## Mg3Al2Si3O12
Lab-measured results
melting point: 1280 °C

## ErCl3
Lab-measured results
melting point: 773 °C

## CaFe4O7 (incongruent)
Lab-measured results
melting point: 1226 °C

## S (α-S8)
Lab-measured results
melting point: 112.8 °C

## Al(NO3)3(H2O)9
Lab-measured results
melting point: 73.5 °C

## BaCl2 (cubic)
Lab-measured results
melting point: 962 °C

## AgSbTe2
Lab-measured results
melting point: 576 °C

## ThSe
Lab-measured results
melting point: 1882 °C

## KCrCl3
Lab-measured results
melting point: 501 °C

## TlPb2Cl5
Lab-measured results
melting point: 427 °C

## YVO4 (tetragonal, Nd-doped laser crystal)
Lab-measured results
melting point: 1825 °C

## Al (99.99% pure, approximate)
Lab-measured results
melting point: 660 °C

## Dy(NO3)3(H2O)5
Lab-measured results
melting point: 88.6 °C

## KMgCl3(H2O)6 (carnallite)
Lab-measured results
melting point: 167 °C

## K3TiBr6
Lab-measured results
melting point: 662 °C

## Na2SO4(H2O)10 (P21/c, incongruent, melts in its own crystal water)
Lab-measured results
melting point: 32.38 °C